Experimental results

composition & method & heat of fusion [kJ/mol] \\
\hline
NaNO3 & experiment & 15.7 \\
CaBr2(H2O)6 & experiment & 35.6 \\
Si (enthalpy term of linear free energy of melting) & experiment & 50.54 \\
Xe (solid) & experiment & 2.293 \\
Nb2O5 (α) & experiment & 104.27 \\
AlSb & experiment & 81.98 \\
WOCl4 (tetragonal) & experiment & 33.5 \\
Pb & experiment & 4.6 \\
SO3 (β) & experiment & 12.4 \\
SrF2 & experiment & 30 \\
KMgCl3 & experiment & 43.1 \\
Mg & experiment & 8.477 \\